Measured properties

formula & method & melting point [K] \\
\hline
TaN (hcp) & experiment & 3360 \\
Au44.2In41.7Ca14.1 (icosahedral quasicrystal) & experiment & 848 \\
AgF2 & experiment & 963.15 \\
Al2O3 (R-3c, corundum) & experiment & 2345 \\
H2Se & experiment & 206.2 \\
Am & experiment & 1473 \\
PdAl (cubic, melting or decomposition, not distinguished) & experiment & 1916 \\
Se & experiment & 493.7 \\
AgMg3 (ε, incongruent) & experiment & 744 \\
CaO & experiment & 3210 \\
Te (film, polycrystalline film) & experiment & 723 \\
Hg (solid, IPTS-68 scale) & experiment & 234.31 \\
BaBr2 & experiment & 1123 \\
BaF2 (γ) & experiment & 1641 \\
LaB4 (incongruent) & experiment & 2073 \\
Er (hexagonal) & experiment & 1795 \\
NaCl (halite) & experiment & 1075 \\
Pt (fcc) & experiment & 2041 \\
K (Im-3m, bcc, ambient pressure) & experiment & 338 \\
Ta (cubic) & experiment & 3283 \\
CaAl2Si2O8 & experiment & 1820 \\
BaTiO3 (hexagonal) & experiment & 1890 \\
GaSb (fcc) & experiment & 985 \\
SnF2 & experiment & 488.2 \\